- K0.5Na0.5NbO3 (ceramic, hot-pressed, density 4.46 g/cm3): piezoelectric coefficient d33 (experimental) 160 pC/N
- Na0.5Bi0.5TiO3 (R3c, ceramic, rhombohedral perovskite, hot-pressed, 98% dense, poled, 298 K): piezoelectric coefficient d33 (experimental) 93 pC/N
- K0.5Na0.5NbO3 (ceramic, perovskite, hot pressed, 298 K): piezoelectric coefficient d33 (experimental) 127 pC/N
- K0.4365Na0.5335Li0.03Nb0.8Ta0.2O3 (ceramic, poled, sintered 1140 C 2 h): piezoelectric coefficient d33 (experimental) 185 pC/N
- PbNb2O6 (ceramic): piezoelectric coefficient d33 (experimental) 80.1 pC/N
- Na0.52K0.4375Li0.0425Nb0.9175Sb0.04Ta0.0425O3 (ceramic): piezoelectric coefficient d33 (experimental) 310 pC/N
- (K0.5Na0.5NbO3)0.95(BaTiO3)0.05 (ceramic): piezoelectric coefficient d33 (experimental) 225 pC/N
- K0.475Na0.475Li0.05NbO3 ((001) plate, along [001]): piezoelectric coefficient d33 (experimental) 405 pC/N
- PbTi0.392Zr0.539V0.049Cd0.01W0.01O3 (ceramic, poled): piezoelectric coefficient d33 (experimental) 255 pC/N
- SrBi2Nb2O9 (ceramic, ordinarily fired, unoriented): piezoelectric coefficient d33 (experimental) 14.9 pC/N
- Bi0.47Na0.47Ba0.06TiO3 (film, thin film on substrate): piezoelectric coefficient d33 (experimental) 94 pC/N
- La1.9Bi0.1Ti2O7 (ceramic, perovskite-layered, textured, spark plasma sintered): piezoelectric coefficient d33 (experimental) 3.6 pC/N
- Bi0.5Pb0.5Sc0.25Fe0.25Ti0.5O3 (film, perovskite, effective value, sol-gel film on platinized Si substrate): piezoelectric coefficient d33 (experimental) 40 pC/N
- Pb3MgNb2O9 (ceramic, perovskite, combustion-derived powder, sintered to 94-96% density): piezoelectric coefficient d33 (experimental) 50 pC/N
- Bi3.2473Nd0.7494Ti2.99V0.01O12 (ceramic, hot-forged, grain-oriented, poled): piezoelectric coefficient d33 (experimental) 28.4 pC/N
- Ba0.9Ca0.1Ti0.84Zr0.16O3 (ceramic): piezoelectric coefficient d33 (experimental) 328 pC/N
- Bi0.45Pb0.55Sc0.225Fe0.225Ti0.55O3 (film, perovskite, effective value, sol-gel film on platinized Si substrate): piezoelectric coefficient d33 (experimental) 50 pC/N
- Li0.08(Na0.48K0.48)0.92NbO3 (ceramic): piezoelectric coefficient d33 (experimental) 226 pC/N
- Na0.46K0.46Ba0.06Bi0.01Li0.01Nb0.92Zr0.06Ti0.02O3: piezoelectric coefficient d33 (experimental) 420 pC/N
- K0.5Na0.5NbO3 (ceramic, orthorhombic, sintered at 1080 C): piezoelectric coefficient d33 (experimental) 117 pC/N
- CdS (hexagonal, class 6mm): piezoelectric coefficient d33 (experimental) 10.3 pC/N
- Ba0.99Bi0.005Na0.005TiO3 (ceramic): piezoelectric coefficient d33 (experimental) 32 pC/N
- (Bi0.5Na0.5TiO3)0.85(Bi0.5Li0.5TiO3)0.15: piezoelectric coefficient d33 (experimental) 110 pC/N
- BaTiO3 (ceramic, tetragonal perovskite): piezoelectric coefficient d33 (experimental) 190 pC/N